| Crystal | Eg (eV) |
|---|---|
| Nb3S4 | 0 |
| Nb3Ge | 0 |